Measured properties

| formula | magnetic order, measured |
|---|---|
| La0.5Ca0.5MnO3 | antiferromagnetic |